| Material | Forbidden gap (eV) |
|---|---|
| CeIr3 | 0 |
| CeRh3B2 | 0 |
| Ce2Sn5 | 0 |
| CeAuSb2 | 0 |